{"formula": "Sr4Fe4O11 (orthorhombic, oxygen-vacancy-ordered perovskite)", "source": "measured", "unit cell": "a = 10.974 Å, b = 7.702 Å, c = 5.473 Å"}
{"formula": "ErRh2Ge2 (I4/mmm, CeAl2Ga2 type)", "source": "measured", "unit cell": "a = 4.094 Å, c = 10.17 Å"}
{"formula": "Na2CO3 (P63/mmc, α, 773 K)", "source": "measured", "unit cell": "c = 6.62 Å"}
{"formula": "Ac2O3 (hexagonal, La2O3 type)", "source": "measured", "unit cell": "a = 4.07 Å, c = 6.29 Å"}
{"formula": "HCl (Fm-3m, β, deuterated, DCl, 118.5 K)", "source": "measured", "unit cell": "a = 5.482 Å"}
{"formula": "O2 (cubic)", "source": "measured", "unit cell": "a = 6.83 Å"}
{"formula": "LaNiO3 (R-3c, trigonal)", "source": "measured", "unit cell": "a = 5.453 Å, c = 13.101 Å"}
{"formula": "SrPbO3 (orthorhombic, Pnma setting)", "source": "measured", "unit cell": "a = 5.964 Å, b = 8.32 Å, c = 5.86 Å"}
{"formula": "FePS3 (FePS3 type)", "source": "measured", "unit cell": "a = 5.949 Å"}
{"formula": "ScH2 (Fm-3m, fluorite, 298 K)", "source": "measured", "unit cell": "a = 4.784 Å"}
{"formula": "EuRh3B2 (P6/mmm, CeCo3B2 type)", "source": "measured", "unit cell": "a = 5.601 Å, c = 2.906 Å"}
{"formula": "AgGaSe2 (I-42d, powder, chalcopyrite, 751 K)", "source": "measured", "unit cell": "a = 6.04 Å, c = 10.807 Å"}